Measurements on Nb4Co2C (Fd-3m, eta (filled Ti2Ni type)) yield a unit cell of a = 11.63 Å.

Measurements on CdGaInS4 (trigonal) yield a unit cell of a = 3.869 Å, c = 24.668 Å.

Measurements on ThP (Fm-3m, NaCl type) yield a unit cell of a = 5.832 Å.

Measurements on Cs2NaFeF6 (Fm-3m, cubic elpasolite, high-pressure form) yield a unit cell of a = 8.739 Å.

By experiment, one obtains for Cu69.4Ni3.44Al27.17 (2H martensite, monoclinic cell, unique axis c, gamma 92.07 deg) a unit cell of a = 6.089 Å, b = 6.089 Å, c = 5.368 Å.

By experiment, one obtains for RbNiCoF6 (Fd-3m, RbNiCrF6 type) a unit cell of a = 10.183 Å.

By experiment, one obtains for Ga2Sm (P6/mmm, AlB2 type) a unit cell of a = 4.238 Å, c = 4.187 Å.

By experiment, one obtains for SrNa2Al4Si4O16 (stronalsite) a unit cell of a = 8.415 Å, b = 9.901 Å, c = 16.729 Å.